Researchers measured AlF3 (298 K) and found that its formation enthalpy is -1490 kJ/mol. When Pr2(SeO3)3(H2SeO3) (298.15 K) is measured, the formation enthalpy is -3382.6 kJ/mol. Researchers measured NbCl5 (monoclinic, 298 K) and found that its formation enthalpy is -797 kJ/mol. Researchers measured NaNO3 (298 K) and found that its formation enthalpy is -466.5 kJ/mol. Researchers measured NaAlSi3O8 (albite, 298 K) and found that its formation enthalpy is -3927.7 kJ/mol. When ZrCl3 (P-3m1, trigonal, 298 K) is measured, the formation enthalpy is -714.2 kJ/mol. Researchers measured InI3 (298 K) and found that its formation enthalpy is -236 kJ/mol. Researchers measured (NH4)2Cr2O7 (298 K) and found that its formation enthalpy is -1790 kJ/mol. When CuF2 (P21/c, monoclinic, 298 K) is measured, the formation enthalpy is -538.9 kJ/mol. When BeBr2 (298 K) is measured, the formation enthalpy is -332.2 kJ/mol. When LaH2 (298 K) is measured, the formation enthalpy is -208 kJ/mol. Researchers measured Mg2Al4Si5O18 (cordierite, 298.15 K) and found that its formation enthalpy is -9161.5 kJ/mol. Researchers measured NbI5 (298 K) and found that its formation enthalpy is -270 kJ/mol. When Mg3Al2Si3O12 (pyrope, 298.15 K) is measured, the formation enthalpy is -6285 kJ/mol. Researchers measured Sb2O3 (valentinite, orthorhombic, 298 K) and found that its formation enthalpy is -708.6 kJ/mol. Researchers measured KNO3 (orthorhombic) and found that its formation enthalpy is -495 kJ/mol.